Experimental results

Experiment gives LiNO3 (trigonal) a heat of fusion of 25.61 kJ/mol. Experiments find that CO2 (solid) has a heat of fusion of 9.02 kJ/mol. Experiment gives NiBr2 a heat of fusion of 54.39 kJ/mol. Experiments find that H2O (ice) has a heat of fusion of 6.012 kJ/mol. Experiment gives Sn a heat of fusion of 7.15 kJ/mol. Experiment gives ZnCl2 a heat of fusion of 10.9 kJ/mol. Experiments find that Ba(OH)2 has a heat of fusion of 17 kJ/mol. Experiment gives ZnCl2 a heat of fusion of 10.3 kJ/mol. Experiments find that LiOH has a heat of fusion of 20.9 kJ/mol. Experiment gives Sr a heat of fusion of 7.43 kJ/mol. Experiments find that Ca (β) has a heat of fusion of 9.33 kJ/mol. Experiments find that ICl has a heat of fusion of 11.55 kJ/mol. Experiments find that AsH3 (I) has a heat of fusion of 1.197 kJ/mol. Experiment gives InBr3 a heat of fusion of 26 kJ/mol. Experiment gives SiO2 (cristobalite) a heat of fusion of 10.46 kJ/mol. Experiments find that MgCl2(H2O)6 (C2/m) has a heat of fusion of 34.3 kJ/mol. Experiment gives N2O4 (solid) a heat of fusion of 15 kJ/mol. Experiment gives Ne (solid) a heat of fusion of 0.3347 kJ/mol. Experiment gives Hg (trigonal) a heat of fusion of 2.33 kJ/mol. Experiment gives Ni a heat of fusion of 17.87 kJ/mol. Experiments find that AgCl has a heat of fusion of 12.72 kJ/mol. Experiment gives Hg (solid) a heat of fusion of 2.26 kJ/mol. Experiment gives K2O a heat of fusion of 27.2 kJ/mol. Experiment gives H2S a heat of fusion of 2.41 kJ/mol.